Experiment gives TiB2 (P6/mmm, AlB2 type, for B-B) a bond length of 1.748 Å.
Experiments find that MgAl2O4 (Fd-3m, spinel, octahedral Al, for Al-O) has a bond length of 1.929 Å.
Experiment gives Nd2Se3 (Th3P4 type, for Nd-Se) a bond length of 3.052 Å.
Experiments find that H2O (hexagonal ice, hydrogen-bond length O-H...O, for O-O, 153 K) has a bond length of 2.751 Å.